Values from experiment

Q: What unit cell has been measured for Cs2Te4O9 (I-42d)?
A: a = 10.783 Å, c = 20.599 Å.

Q: What unit cell has been measured for Ba3SnBi6Se13 (monoclinic)?
A: a = 17.25 Å, b = 4.291 Å, c = 18.459 Å.